[lab-measured] CdSe (P63mc, wurtzite, direct, average over polarisations, 298 K): band gap = 1.71 eV
[lab-measured] BiSBr: band gap = 1.88 eV
[lab-measured] SiC (P63mc, 6H, indirect, 4.2 K): band gap = 3.1 eV
[lab-measured] In1.9As0.1S3 (γ-In2S3 type, trigonal, 298 K): band gap = 2.01 eV